Values from experiment

compound, source, unit cell
La2Fe14B, lab-measured, c = 12.34 Å
"LiAlO2 (P41212, γ)", lab-measured, "a = 5.169 Å, c = 6.267 Å"
"Nb0.79Sn0.21 (Pm-3n, Cr3Si type, 79 at.% Nb, Nb-rich Nb3Sn phase)", lab-measured, a = 5.28 Å
Ni3Sn2S2 (monoclinic), lab-measured, "a = 9.331 Å, b = 5.403 Å, c = 5.458 Å"
"Lu5Ge3 (P63/mcm, hexagonal)", lab-measured, "a = 8.24 Å, c = 6.17 Å"
"Ti0.43Rh0.57 (P4/mmm, CuAu type)", lab-measured, a = 4.11 Å
LiBaH3 (perovskite), lab-measured, a = 4.023 Å
Cs2TiS3, lab-measured, "a = 12.51 Å, b = 9.03 Å, c = 6.55 Å"
PdMnSb (half-Heusler), lab-measured, a = 6.26 Å
"H2O (Fd-3m, ice Ic)", lab-measured, a = 6.358 Å
"LiAl6(Si7Al)O20(OH)10 (lunijianlaite, probably monoclinic cell)", lab-measured, "a = 5.09 Å, b = 8.97 Å"
"Cs3MnCl5 (I4/mcm, Cs3CoCl5 type)", lab-measured, "a = 9.21 Å, c = 14.97 Å"
Cu4SiS4 (oC144), lab-measured, "a = 12.42 Å, b = 15.21 Å, c = 13.2 Å"
"AgBiSe2 (Fm-3m, cubic, high-temperature phase, above about 580 K)", lab-measured, a = 5.832 Å
BaMg2V2O8 (I41/acd), lab-measured, "a = 12.419 Å, c = 8.466 Å"
"La2Sn (hexagonal, precipitate in Ti alloy)", lab-measured, "a = 6.5 Å, c = 6.36 Å"
"EuAl3(BO3)4 (R32, huntite)", lab-measured, "a = 9.319 Å, c = 7.273 Å"
"NiFe2O4 (Fd-3m, film, spinel, epitaxial on Nd3Ga5O12 (111))", lab-measured, a = 8.33 Å
BiAsO4 (tetragonal), lab-measured, "a = 5.08 Å, c = 11.7 Å"
"Rh0.286Se0.714 (Pa-3, pyrite (C2), Se-rich end of studied homogeneity range)", lab-measured, a = 5.985 Å
"Hg3S2SiF6 (β, hexagonal)", lab-measured, a = 6.957 Å
"Rb (Im-3m, bcc)", lab-measured, a = 5.62 Å
HTiF5(H2O), lab-measured, "a = 14.528 Å, b = 4.839 Å, c = 13.798 Å"
K2RuCl6 (Fm-3m), lab-measured, a = 9.781 Å